Laboratory data

Task: give the experimental result for CaTiO3 (perovskite, at STP).
Answer: density 4.044 g/cm³

Q: What density has been measured for KAlSi2O6 (leucite, tetragonal, natural mineral, given as specific gravity)?
A: 2.5 g/cm³.

Task: give the experimental result for AcOF (Fm-3m, CaF2 type, X-ray density from lattice constants).
Answer: density 8.28 g/cm³

Q: What density has been measured for CuS (covellite, natural mineral, 294.35 K)?
A: 4.64 g/cm³.

Q: What density has been measured for Bi2Te3 (300 K)?
A: 7.7 g/cm³.

Task: give the experimental result for CaSiO3 (β (wollastonite), 298 K).
Answer: density 2.906 g/cm³

Task: give the experimental result for CaMg4Al5B3Si6O27(OH)4 (uvite, rhombohedral, 298 K).
Answer: density 3.095 g/cm³

Q: What density has been measured for MgHPO4(H2O)3 (newberyite)?
A: 2.12 g/cm³.